Reported measurements

| compound | unit cell, measured |
|---|---|
| TaSe2 (R-3m, powder, CdCl2 type) | a = 3.45 Å, c = 19.1 Å |
| MgZn3Y (H phase, hexagonal) | a = 9.18 Å, c = 9.5 Å |